Values from experiment

Po (sublimation enthalpy to monatomic gas at 298 K, 298 K) was studied experimentally, and its cohesive energy equals 146 kJ/mol.
NaI was studied experimentally, and its cohesive energy equals 507 kJ/mol.
As measured, B (sublimation enthalpy) is found to have a cohesive energy of 565 kJ/mol.
As measured, Al (atomization enthalpy at 298 K, 298 K) is found to have a cohesive energy of 330 kJ/mol.